Measured properties

- WC (along a): linear thermal expansion coefficient (experimental) 5 10⁻⁶/K
- MgO (973 K): linear thermal expansion coefficient (experimental) 12.8 10⁻⁶/K
- KGd(WO4)2 (monoclinic, along [001], 373 K): linear thermal expansion coefficient (experimental) 8.5 10⁻⁶/K
- SiO2 (amorphous, fused silica, tabulated against temperature; may be mean from near room temperature up to T, 1273 K): linear thermal expansion coefficient (experimental) 0.542 10⁻⁶/K